Researchers measured Ca3Al2(OH)12 (hydrogarnet, 298 K) and found that its formation enthalpy is -5537.3 kJ/mol.

When CsF (298 K) is measured, the formation enthalpy is -554.67 kJ/mol.

Researchers measured LiAl(SiO3)2 (spodumene, 298 K) and found that its formation enthalpy is -3045 kJ/mol.

Researchers measured Mg2SiO4 (wadsleyite, 298 K) and found that its formation enthalpy is -2139 kJ/mol.

When TiC (cubic, 298 K) is measured, the formation enthalpy is -184.5 kJ/mol.

Researchers measured K2S2O8 (triclinic) and found that its formation enthalpy is -1918 kJ/mol.

Researchers measured Nb5Si3 (298 K) and found that its formation enthalpy is -486 kJ/mol.

Researchers measured CaHPO4 (298 K) and found that its formation enthalpy is -1814.4 kJ/mol.